Values from experiment

| formula | density [kg/m³], experimental |
|---|---|
| Cu0.706Zn0.294 (polycrystal, rolled 70/30 brass) | 8500 |
| Rh (fcc) | 12420 |
| Ce (solid at the melting point) | 6646 |
| Ca12Al14O32(OH)2 | 2716 |